Reported measurements

InP (F-43m, zincblende, direct, 4 K) was studied experimentally, and its band gap equals 1.4 eV.
GaAs (0 K value from Varshni fit, 0 K) was studied experimentally, and its band gap equals 1.5 eV.
As measured, Ce2Pb4Se7 (p-type) is found to have a band gap of 1.0 eV.
C (Fd-3m, diamond, indirect, onset of absorption, natural diamond, optical absorption) was studied experimentally, and its band gap equals 5.5 eV.
As measured, Nd2O3 is found to have a band gap of 4.4 eV.
LiLuF4 (I41/a, scheelite) was studied experimentally, and its band gap equals 11.0 eV.
As measured, CdS (bulk (large) crystals) is found to have a band gap of 2.4 eV.
Cu2ZnGeSe4 (film, kesterite, direct, Cu-poor Zn-rich absorber, from PL peak, photoluminescence) was studied experimentally, and its band gap equals 1.4 eV.